- (ZrO2)0.88(Y2O3)0.12 (Fm-3m, fluorite, adiabatic, Hill average from single-crystal constants, 298 K): bulk modulus (experimental) 200.3 GPa
- WC (hexagonal): bulk modulus (experimental) 439 GPa